- SiO2 (stishovite, 298 K): elastic constant C13 (experimental) 203 GPa
- MgSiO3 (R-3, ilmenite structure, 298 K): elastic constant C13 (experimental) 70 GPa
- Tl (hexagonal, adiabatic, 298 K): elastic constant C13 (experimental) 29 GPa
- In (300 K): elastic constant C13 (experimental) 41.51 GPa
- LiNbO3 (299 K): elastic constant C13 (experimental) 65.13 GPa
- Al2SiO4F2 (topaz, 298 K): elastic constant C13 (experimental) 84 GPa
- Ga (orthorhombic): elastic constant C13 (experimental) 33 GPa
- Y (P63/mmc, hcp, 350 K): elastic constant C13 (experimental) 21 GPa
- AlPO4 (berlinite): elastic constant C13 (experimental) 9.6 GPa
- SrCO3 (strontianite (aragonite type), 298 K): elastic constant C13 (experimental) 30 GPa
- MgCO3 (R-3c, magnesite): elastic constant C13 (experimental) 58.8 GPa
- SiC (α (hexagonal), 298 K): elastic constant C13 (experimental) 56 GPa
- H2O (P63/mmc, ice Ih, adiabatic, 257 K): elastic constant C13 (experimental) 5.76 GPa
- Al2O3 (R-3c, sapphire): elastic constant C13 (experimental) 115.5 GPa
- Al5SiO9.5 (mullite, 298 K): elastic constant C13 (experimental) 99.2 GPa
- ZnO: elastic constant C13 (experimental) 104.2 GPa
- BaTiO3 (tetragonal, 298 K): elastic constant C13 (experimental) 123 GPa
- Mg1.86Fe0.14SiO4 (olivine, 298 K): elastic constant C13 (experimental) 71.6 GPa
- Ru (hexagonal, 293 K): elastic constant C13 (experimental) 167.4 GPa
- ZrSiO4 (I41/amd, zircon, set ii of three): elastic constant C13 (experimental) 154.2 GPa
- CdS (P63mc, wurtzite): elastic constant C13 (experimental) 46.15 GPa
- Gd (P63/mmc, hcp, 298 K): elastic constant C13 (experimental) 20.7 GPa
- KH2PO4 (tetragonal): elastic constant C13 (experimental) 13 GPa
- KNO3 (293 K): elastic constant C13 (experimental) 11.6 GPa
- Be (hcp): elastic constant C13 (experimental) 14 GPa
- SiO2 (α-quartz, cultured quartz, constant electric field, 296 K): elastic constant C13 (experimental) 11.938 GPa
- PbMoO4: elastic constant C13 (experimental) 52.8 GPa
- CdS (hexagonal, constant electric field): elastic constant C13 (experimental) 46.2 GPa
- NH4LiSO4 (II, 295.15 K): elastic constant C13 (experimental) 26.2 GPa
- SiO2 (α-quartz, approximately constant field): elastic constant C13 (experimental) 12.4 GPa
- Ba2Si2TiO8 (fresnoite, 298 K): elastic constant C13 (experimental) 44 GPa
- H2O (ice I, 270 K): elastic constant C13 (experimental) 5.63 GPa